Values from experiment

composition	refractive index (measured)
Na2HPO4(H2O)7 (at 589 nm, monoclinic, least principal value)	1.4411
KHCO3 (P21/c, at 486.1 nm, kalicinite, middle principal value)	1.487